- Dy: density (experimental) 8.562 g/cm³